Measured properties

| formula | superconducting temperature [K], experimental |
|---|---|
| Tl2Ba2CaCu2O8 (Tl-2212) | 108 |
| MoRe3 (A12) | 9.25 |